Experimental results

Experiment gives KNiF3 (perovskite, for K-Ni) a bond length of 3.48 Å.

Experiments find that RuSb2 (Pnnm, marcasite/loellingite type, for Sb-Sb, 298 K) has a bond length of 2.86 Å.

Experiments find that LiH3(SeO3)2 (Pc, Li-O(4), for Li-O, 298 K) has a bond length of 2.163 Å.

Experiments find that CuFe2(SO4)4(H2O)6 (ransomite, to H2O, two of four square-planar bonds, for Cu-O) has a bond length of 1.96 Å.

Experiment gives As4S4 (realgar, for As-As) a bond length of 2.54 Å.

Experiment gives Pb (fcc, for Pb-Pb, 298 K) a bond length of 3.49 Å.

Experiments find that Pd (Fm-3m, fcc, for Pd-Pd) has a bond length of 2.745 Å.

Experiments find that K4Mo2(SO4)4(H2O)2 (Mo-Mo quadruple bond within dimer, for Mo-Mo) has a bond length of 2.11 Å.

Experiment gives N2H5ClO4 (C2/c, to O(1) site, for Cl-O) a bond length of 1.428 Å.

Experiments find that Ca3(PO4)2 (average over E3 tetrahedron, for P-O) has a bond length of 1.536 Å.

Experiment gives BN (normal-pressure modification, for B-N) a bond length of 1.45 Å.

Experiments find that Li2Si (mC12, for Si-Si) has a bond length of 2.37 Å.

Experiments find that Cs2B18O28 (P2221, β, mean, external bonds of boroxol ring 2, for B-O, 298 K) has a bond length of 1.335 Å.

Experiment gives NiSeO4(H2O)6 (P41212, NiSO4.6H2O type, Ni-O(1), for Ni-O) a bond length of 2.04 Å.

Experiments find that Sb (gray metallic, rhombohedral, for Sb-Sb) has a bond length of 2.91 Å.

Experiment gives CoSb2O6 (P42/mnm, trirutile, for Sb-O) a bond length of 1.978 Å.

Experiments find that GdMo6S8 (R-3, Chevrel phase, average of four intracluster distances, for Mo-S) has a bond length of 2.457 Å.

Experiment gives RbF (Fm-3m, NaCl type, for Rb-F) a bond length of 2.82 Å.

Experiments find that TcOF4 (P63/m, trimeric form, shortest Tc-F, terminal, for Tc-F) has a bond length of 1.8 Å.

Experiment gives Te (alpha-Se type, for Te-Te) a bond length of 2.83 Å.

Experiment gives PtB (P63/mmc, anti-NiAs type, for B-B) a bond length of 2.03 Å.

Experiment gives YBa2Cu3O7 (orthorhombic, Y-O(2) bond, for Y-O) a bond length of 2.4106 Å.

Experiments find that CsVBr3 (for V-Br) has a bond length of 2.59 Å.

Experiment gives KVO3 (terminal oxygen, for V-O) a bond length of 1.66 Å.